As measured, Ni3Sn4 (Ni3Sn4 type, monoclinic) is found to have a unit cell of a = 12.26 Å.
Mn(OH)2 (P-3m1, pyrochroite) was studied experimentally, and its unit cell equals a = 3.32 Å, c = 4.74 Å.